Experimental results

In the laboratory, La2NiO4 (Ruddlesden-Popper, oxygen-excess La2NiO4+delta, approximate value) shows a linear thermal expansion coefficient of 14 10⁻⁶/K.